{"formula": "Si ((111) face, clean surface, surface-state emission subtracted)", "source": "measured", "ionisation energy [eV]": 5.35}
{"formula": "Cs3Sb (film, photoemission threshold)", "source": "measured", "ionisation energy [eV]": 2.05}
{"formula": "GaP", "source": "measured", "ionisation energy [eV]": 6.01}
{"formula": "InP (photothreshold)", "source": "measured", "ionisation energy [eV]": 5.69}